Task: give the experimental result for SiO2 (at 589 nm, α-quartz, least principal value).
Answer: refractive index 1.544

Q: What refractive index has been measured for Ce(SO4)2(H2O)4 (orange form, middle principal value)?
A: 1.668.

Q: What refractive index has been measured for Na6Mo7O24(H2O)22 (yellow light, middle principal value)?
A: 1.627.

Task: give the experimental result for LiF (at 1800 nm, 298 K).
Answer: refractive index 1.3806

Q: What refractive index has been measured for CaNa2(SO4)2 (at 589 nm, glauberite, middle principal value)?
A: 1.532.

Task: give the experimental result for SiO2 (cristobalite, described as high-temperature tetragonal form).
Answer: refractive index 1.49

Task: give the experimental result for SiO2 (amorphous, at 520 nm).
Answer: refractive index 1.46

Q: What refractive index has been measured for SbSI (at 633 nm, paraelectric, along c, 295 K)?
A: 4.55.